Laboratory data

Experiments find that K2TaF7 (monoclinic) has a unit cell of a = 5.85 Å, b = 12.67 Å, c = 8.5 Å. Experiments find that SrAg0.8Al3.2 (I4/mmm, CaZn2Al2 type) has a unit cell of a = 4.343 Å, c = 11.61 Å.